## AlN (ceramic, 373 to 1273 K)
Measured results
linear thermal expansion coefficient: 5.7 10⁻⁶/K

## Ca (Fm-3m, α (A1), 273 to 373 K)
Measured results
linear thermal expansion coefficient: 22 10⁻⁶/K

## MgF2 (P42/mnm, rutile, in the basal plane, 298 K)
Measured results
linear thermal expansion coefficient: 9.4 10⁻⁶/K

## U (300 K)
Measured results
linear thermal expansion coefficient: 15.2 10⁻⁶/K

## SiO2 (tridymite, 1173 to 1773 K)
Measured results
linear thermal expansion coefficient: -4.3 10⁻⁶/K

## TiSi2 (film, C54, derived from film stress slope on Si using assumed elastic constants, 298 to 1073 K)
Measured results
linear thermal expansion coefficient: 13.4 10⁻⁶/K

## Pt (273 to 773 K)
Measured results
linear thermal expansion coefficient: 9.5 10⁻⁶/K

## Cu0.706Zn0.294 (polycrystal, α, average)
Measured results
linear thermal expansion coefficient: 19.9 10⁻⁶/K